Experimental results

SiC (1573 K) by measurement -> Young's modulus 350 GPa
Cu (polycrystal, Poisson's ratio taken as 0.33) by measurement -> Young's modulus 130 GPa